Hf0.75Nb0.25
Bandgap: 0 eV

SrBi2Nb2O9
Bandgap: 3.43 eV